Forbidden gap
- LaF3: 9.7 eV
- La0.75Y0.25: 0 eV